Laboratory data

[experimental] AuSn4 (D1c, orthorhombic): superconducting temperature = 2.38 K
[experimental] Lu2Fe3Si5 (P4/mnc, Sc2Fe3Si5 type): superconducting temperature = 6.1 K
[experimental] UBe13: superconducting temperature = 0.857 K
[experimental] Nb0.5V0.5: superconducting temperature = 3.85 K
[experimental] HgBa2CuO4.0825 (optimum oxygen doping): superconducting temperature = 95 K
[experimental] Mo3Ge (A15, disordered sample, residual resistivity about 45 uohm cm): superconducting temperature = 3 K
[experimental] YBa2Cu3O7 (film, c-axis oriented sputtered film): superconducting temperature = 90 K
[experimental] Ti0.15Zr0.50Nb0.35 (as-cast): superconducting temperature = 8.6 K